According to lab measurements, GaP (F-43m, zincblende, intrinsic) has a stacking-fault energy of 0.043 J/m².